Values from experiment

composition	band gap (lab-measured) [eV]
GaN (P63mc, wurtzite, direct, 300 K)	3.4
Ag0.8In1.2Te2.2 (indirect, 298 K)	0.9
CdTe (bulk, 300 K)	1.44
Si (crystalline)	1.15
Na2KSb (p-type, with Cs (S20 multi-alkali photocathode))	1.0
InN	0.69
GaP (F-43m, zincblende, indirect, low temperature)	2.35
K2Ti6O13 (powder)	3.5